Measurements on K2NbOF5 (halogen cis to O, for Nb-F) yield a bond length of 1.84 Å.
By experiment, one obtains for CuI (sphalerite, for Cu-I) a bond length of 2.62 Å.
Measurements on NaCrSi2O6 (kosmochlor, mean over octahedral M1 site, for Cr-O) yield a bond length of 2.001 Å.
Measurements on Mn1.966Fe0.034O3 (Ia-3, bixbyite, M2 site, shared by Mn and 1.7% Fe, for Mn-O) yield a bond length of 1.927 Å.
By experiment, one obtains for Cr2O3 (eskolaite, average metal-oxygen distance, for Cr-O) a bond length of 2 Å.
Measurements on Cs2TiCl6 (Fm-3m, K2PtCl6 type, for Ti-Cl) yield a bond length of 2.35 Å.
Measurements on (NH4)2H2P2O7 (external oxygen E1, for P-O) yield a bond length of 1.5 Å.
Measurements on Tl2Ba2CuO6 (I4/mmm, tetragonal Tl-2201, for Tl-O, 298 K) yield a bond length of 1.995 Å.